Experimental results

compound, source, size of the conduction band offset [meV]
"InP (low temperature, 100 A single quantum well, with In0.66Ga0.34As0.755P0.245, InP's edge is higher)", experimental, 178
"In0.53Ga0.47As (lattice matched, InP grown on InGaAs, with InP, InP's edge is higher)", experimental, 272
"InAs (approximate, in type-II superlattice, with GaSb, 77 K)", experimental, 930
"Si0.5Ge0.5 (film, strain-symmetrized pseudomorphic superlattice, approximate, with Si, Si0.5Ge0.5's edge is higher)", experimental, 165
"In0.69Ga0.31As (strained multi-quantum well, with InP, InP's edge is higher)", experimental, 315
"(Al0.7Ga0.3)0.5In0.5P (film, between Gamma conduction valleys, not the X minima, with Al0.53In0.47P, Al0.53In0.47P's edge is higher, 12 K)", experimental, 200
"Cd0.2Zn0.8Se (film, strained quantum well, approximate value, Cd content about 0.20, with ZnSe)", experimental, 230
"Si0.5Ge0.5 (film, superlattice layers thicker than critical thickness, approximate, with Si, 298 K)", experimental, 60
"In0.53Ga0.47As (lattice matched, superlattice of heterojunctions, with InP, InP's edge is higher)", experimental, 250
In0.53Ga0.47As (with InP), experimental, 230
"In0.37Ga0.63As (strained multi-quantum well, with InP, InP's edge is higher)", experimental, 175
"Al0.48In0.52As (film, inverse interface, InP grown on AlInAs, MBE, with InP, Al0.48In0.52As's edge is higher)", experimental, 322